{"formula": "LiTaO3 (approximate)", "source": "experimental", "ferroelectric Curie temperature [K]": 890}
{"formula": "SbSI", "source": "experimental", "ferroelectric Curie temperature [K]": 288}
{"formula": "Ba0.92La0.05333TiO3 (ceramic)", "source": "experimental", "ferroelectric Curie temperature [K]": 230}
{"formula": "KSr2Nb5O15 (tungsten bronze)", "source": "experimental", "ferroelectric Curie temperature [K]": 433}
{"formula": "Ba2KNb4.25Ta0.75O15 (tungsten bronze)", "source": "experimental", "ferroelectric Curie temperature [K]": 463}
{"formula": "SnTe (approximate, cubic β to rhombohedral α)", "source": "experimental", "ferroelectric Curie temperature [K]": 100}
{"formula": "SnTe (1.4e+20 carriers per cm³, p-type, from soft-mode frequency, cubic to rhombohedral)", "source": "experimental", "ferroelectric Curie temperature [K]": 100}
{"formula": "Bi0.67Ba0.33Fe0.67Ti0.33O3 (ceramic, diffuse frequency-dependent maximum, 2 wt% Bi2O3 added)", "source": "experimental", "ferroelectric Curie temperature [K]": 680}
{"formula": "Cd2Nb2O7 (ceramic, pyrochlore, approximate, diffuse dielectric anomaly)", "source": "experimental", "ferroelectric Curie temperature [K]": 180}
{"formula": "NaNO2", "source": "experimental", "ferroelectric Curie temperature [K]": 433}
{"formula": "NH4IO3 (improper ferroelectric, approximate)", "source": "experimental", "ferroelectric Curie temperature [K]": 368}
{"formula": "Ba3CuTa2O9 (ceramic, tetragonal)", "source": "experimental", "ferroelectric Curie temperature [K]": 743}
{"formula": "YCrO3 (Pnma, from dielectric anomaly)", "source": "experimental", "ferroelectric Curie temperature [K]": 473}
{"formula": "LiNbO3 (crystalline)", "source": "experimental", "ferroelectric Curie temperature [K]": 1483}
{"formula": "RbH2PO4 (approximate)", "source": "experimental", "ferroelectric Curie temperature [K]": 148}
{"formula": "Pb0.9Ba0.1(Zr0.5Ti0.5)O3 (ceramic, doped with 1% Nb2O5)", "source": "experimental", "ferroelectric Curie temperature [K]": 536}
{"formula": "K0.95Li0.05Ta0.4Nb0.6O3 (cooling run)", "source": "experimental", "ferroelectric Curie temperature [K]": 423}
{"formula": "Ba0.98Sm0.01333TiO3 (ceramic)", "source": "experimental", "ferroelectric Curie temperature [K]": 373}
{"formula": "K3Ta2NbO9 (highest of three listed transitions)", "source": "experimental", "ferroelectric Curie temperature [K]": 241}
{"formula": "Pb2FeNbO6 (perovskite, relaxor)", "source": "experimental", "ferroelectric Curie temperature [K]": 387}
{"formula": "Pb5Ge3O11", "source": "experimental", "ferroelectric Curie temperature [K]": 451}
{"formula": "Ca9Y(VO4)7 (R3c, powder, whitlockite-type)", "source": "experimental", "ferroelectric Curie temperature [K]": 1207}
{"formula": "Ba2.14Li0.71Nb4.75Ta0.25O15 (tungsten bronze)", "source": "experimental", "ferroelectric Curie temperature [K]": 820}
{"formula": "K3WO3F3 (cubic Fm-3m to polar tetragonal I4mm; second transition to monoclinic Cm at lower temperature)", "source": "experimental", "ferroelectric Curie temperature [K]": 452}